Na3Cd3B(PO4)4 (orthorhombic, calculated from X-ray cell) by measurement -> density 3.98 g/cm³
Sb (293 K) by measurement -> density 6.684 g/cm³
Mo2C (hexagonal, theoretical density) by measurement -> density 9.2 g/cm³
LaCl3 (Ce-doped) by measurement -> density 3.8 g/cm³
SiO2 (amorphous, typical value, 293 K) by measurement -> density 2.2 g/cm³
KBr (cubic, specific gravity) by measurement -> density 2.75 g/cm³
V (near room temperature, 298 K) by measurement -> density 6 g/cm³
Cu2Te (hexagonal) by measurement -> density 7.27 g/cm³
Ni (commercial purity, 99.5% Ni, 298 K) by measurement -> density 8.9 g/cm³
Hg2Cl2 by measurement -> density 6.97 g/cm³
Mg4Al2(OH)12(CO3)(H2O)3 (quintinite-3T) by measurement -> density 2.14 g/cm³
FeTiO3 (ilmenite) by measurement -> density 4.78 g/cm³
HFe(SO4)2(H2O)4 (Pnma, rhomboclase, measured specific gravity) by measurement -> density 2.23 g/cm³
RbMnO4 (298 K) by measurement -> density 3.325 g/cm³
CaU2Si6O19(H2O)5 (haiweeite, printed as specific gravity) by measurement -> density 3.35 g/cm³
C (diamond, natural diamond, specific gravity) by measurement -> density 3.5 g/cm³